Values from experiment

Q: What cohesive energy has been measured for NaCl?
A: 3.3 eV per atom.

Task: give the experimental result for RbI.
Answer: cohesive energy 2.7 eV per atom

Q: What cohesive energy has been measured for C (Fd-3m, diamond)?
A: 7 eV per atom.

Task: give the experimental result for Rh (from kink-site atom binding energy, assuming 0.2 eV activation energy).
Answer: cohesive energy 6.12 eV per atom

Task: give the experimental result for Cl (solid, heat of atomization at 300 K or melting point, whichever lower).
Answer: cohesive energy 1.39 eV per atom

Task: give the experimental result for Mn (heat of atomization).
Answer: cohesive energy 2.97 eV per atom

Q: What cohesive energy has been measured for W?
A: 8.68 eV per atom.

Task: give the experimental result for Y (hexagonal).
Answer: cohesive energy 4.37 eV per atom

Q: What cohesive energy has been measured for Pd (heat of sublimation to atoms)?
A: 3.9 eV per atom.

Q: What cohesive energy has been measured for Ru (0 K)?
A: 6.615 eV per atom.

Task: give the experimental result for C.
Answer: cohesive energy 7.369 eV per atom

Q: What cohesive energy has been measured for Zn (heat of sublimation to atoms)?
A: 1.3 eV per atom.

Q: What cohesive energy has been measured for Tl2O?
A: 2.69 eV per atom.

Task: give the experimental result for Sn (listed as covalent solid).
Answer: cohesive energy 3.14 eV per atom

Q: What cohesive energy has been measured for NiCl2?
A: 3.33 eV per atom.

Task: give the experimental result for GaI3.
Answer: cohesive energy 2.15 eV per atom

Task: give the experimental result for Zn (corrected to 0 K, 0 K).
Answer: cohesive energy 1.35 eV per atom

Q: What cohesive energy has been measured for Er (P63/mmc, hcp)?
A: 3.1 eV per atom.

Q: What cohesive energy has been measured for In (heat of sublimation)?
A: 2.49 eV per atom.

Q: What cohesive energy has been measured for ZnF2?
A: 3.63 eV per atom.

Q: What cohesive energy has been measured for Zn (heat of sublimation at 298 K, 298 K)?
A: 1.35 eV per atom.

Q: What cohesive energy has been measured for Fe (298 K)?
A: 4.13 eV per atom.

Task: give the experimental result for CdTe.
Answer: cohesive energy 2.06 eV per atom

Q: What cohesive energy has been measured for Fe (α (bcc))?
A: 4.28 eV per atom.

Q: What cohesive energy has been measured for Co (heat of sublimation)?
A: 4.4 eV per atom.

Q: What cohesive energy has been measured for Ti (heat of sublimation, 298 K)?
A: 4.864 eV per atom.

Task: give the experimental result for FeO.
Answer: cohesive energy 4.84 eV per atom

Task: give the experimental result for As (0 K).
Answer: cohesive energy 2.96 eV per atom

Task: give the experimental result for AlN.
Answer: cohesive energy 5.8 eV per atom

Task: give the experimental result for W (standard enthalpy of sublimation).
Answer: cohesive energy 8.776 eV per atom

Q: What cohesive energy has been measured for Nd (heat of sublimation at 298 K, 298 K)?
A: 3.28 eV per atom.

Q: What cohesive energy has been measured for Ge (enthalpy of atomisation to monatomic gas at 298 K, 298 K)?
A: 3.9028 eV per atom.